Measured properties

[measured] Cr (293 K): density = 7190 kg/m³
[measured] Zn2La8(SiO4)6O2 (P63/m): density = 5190 kg/m³